Measured properties

composition	Abbe number (lab-measured)
SiO2 (amorphous, Type III, wet synthetic)	68
MgO (periclase)	54
Mn(PO3)2 (amorphous, glass, e-line Abbe number)	61
CaF2	95
GaAs (infrared, from indices at 8, 10 and 12 um)	104
SiO2 (amorphous, fused silica)	68
GeO2 (amorphous)	41
CaCO3 (R-3c, calcite, in the basal plane, 293 K)	49
MgO (periclase, 293 K)	54
SiO2 (quartz, along c, 293 K)	69
GeO2 (amorphous, glass)	42
SiO2 (amorphous, oxidized SiCl4 silica (type IV))	68
CaCO3 (R-3c, calcite, greatest principal value)	48